Laboratory data

Measurements on PbTeF6 (powder, monoclinic) yield a unit cell of a = 4.625 Å, b = 12.812 Å, c = 8.519 Å.
Measurements on Pt2Br6(NH3)4 yield a unit cell of a = 7.76 Å, b = 8.234 Å, c = 5.553 Å.
Measurements on TlBr (Pm-3m, CsCl type) yield a unit cell of a = 3.98 Å.
Measurements on (NH4)2MnBr2Cl2 (I4/mmm, powder, K2NiF4 type) yield a unit cell of a = 5.055 Å, c = 16.83 Å.
Measurements on YH2 (Fm-3m, CaF2 type) yield a unit cell of a = 5.203 Å.
Measurements on AlMn3C (perovskite type) yield a unit cell of a = 3.869 Å.
By experiment, one obtains for TlHgAsS3 (christite) a unit cell of a = 6.113 Å, b = 16.188 Å, c = 6.111 Å.
By experiment, one obtains for ZnMo8O10 (I41md) a unit cell of a = 5.896 Å, c = 24.84 Å.
By experiment, one obtains for Th8Al4H15.4 (I4/mcm, 298 K) a unit cell of a = 7.64 Å, c = 6.536 Å.
Measurements on SrTiO3 (film, out-of-plane, 62 A strained epitaxial film on Si(001), un-annealed, along c, 298 K) yield a unit cell of c = 3.902 Å.
By experiment, one obtains for Sb (R-3m, A7, alpha-arsenic type) a unit cell of a = 4.3 Å, c = 11.252 Å.
By experiment, one obtains for Zr0.925Sc0.14Y0.01O2.075 (tetragonal t', pseudo-cubic (fluorite-type) cell, 300 K) a unit cell of a = 5.088 Å, c = 5.126 Å.
Measurements on Pb4(S2O3)O2(OH)2 (sidpietersite, triclinic) yield a unit cell of b = 6.496 Å.
Measurements on Sb (rhombohedral, hexagonal axes) yield a unit cell of a = 4.307 Å, c = 11.273 Å.
By experiment, one obtains for HoFe2H1.5 (powder, cubic, hydrogen content approximate) a unit cell of a = 7.57 Å.
Measurements on Na3K(WO4)2(H2O)9 (P63/m) yield a unit cell of a = 9.515 Å, c = 12.231 Å.